Reported measurements

## Ag (for Mn, 883 to 1212 K)
Measured results
activation energy of diffusion: 196 kJ/mol

## In0.44Pd0.56 (polycrystal, for In, 1039 to 1473 K)
Measured results
activation energy of diffusion: 215 kJ/mol

## Nb (bcc, for N)
Measured results
activation energy of diffusion: 146 kJ/mol

## Al (for Cu, 594 to 928 K)
Measured results
activation energy of diffusion: 136 kJ/mol